For Zn₅In₂S₈, $E_g$ = 2.84 eV.

Consider Na₂SrSiS₄, which has a band gap of around 3.87 eV.